Ho is a metal, with no band gap. HoB₁₂ is metallic, so its band gap is 0 eV.